Measured properties

Q: What refractive index has been measured for (NH4)2FeCl5(H2O) (at 589 nm, kremersite, greatest principal value)?
A: 1.8.

Task: give the experimental result for KB5O8(H2O)4 (at 765 nm, least principal value).
Answer: refractive index 1.4

Q: What refractive index has been measured for CoCl2(H2O)2 (C2/m, at 589 nm, greatest principal value)?
A: 1.7.

Task: give the experimental result for CsLa(SO4)2(H2O)4 (P21/c, at 665 nm, greatest principal value).
Answer: refractive index 1.6